Values from experiment

## CsCl (298 K)
Experimental results
formation enthalpy: -443.04 kJ/mol

## NaCl (298 K)
Experimental results
formation enthalpy: -412.9 kJ/mol

## CaSiO3 (α, 298 K)
Experimental results
formation enthalpy: -1579 kJ/mol

## V2O3 (298 K)
Experimental results
formation enthalpy: -1300 kJ/mol

## Cu3SbSe4 (298 K)
Experimental results
formation enthalpy: -178.6 kJ/mol

## As2O3 (P21/c, claudetite, 298 K)
Experimental results
formation enthalpy: -654.8 kJ/mol

## Ca3(PO4)2 (α (high whitlockite), 298 K)
Experimental results
formation enthalpy: -4109.9 kJ/mol

## Fe2(SO4)3 (monoclinic, 298.15 K)
Experimental results
formation enthalpy: -2585.2 kJ/mol

## XeF4 (solid, 298 K)
Experimental results
formation enthalpy: -251 kJ/mol

## MgCl2
Experimental results
formation enthalpy: -645 kJ/mol

## Pb2V2O7 (298 K)
Experimental results
formation enthalpy: -2133 kJ/mol

## BeH2 (298 K)
Experimental results
formation enthalpy: -19 kJ/mol